Reported measurements

compound	formation enthalpy (experimental) [kcal/mol]
NaCN	-22.95